Reported measurements

[lab-measured] CdTe: density = 5.849 g/cm³
[lab-measured] PrH2.34: density = 5.56 g/cm³
[lab-measured] NpO2 (Fm-3m, fluorite): density = 11.1 g/cm³
[lab-measured] SiO2 (α-tridymite): density = 2.26 g/cm³
[lab-measured] Ca1.5Nd0.5MnO4 (orthorhombic): density = 4.87 g/cm³
[lab-measured] Ni (electroformed): density = 8.88 g/cm³
[lab-measured] Ca3Al6Si2O16 (hexagonal): density = 2.77 g/cm³
[lab-measured] Sn (Fd-3m, α, diamond, 293 K): density = 5.73 g/cm³